Fe (solid at melting point, 1811 K) by measurement -> density 7.23 g/cm³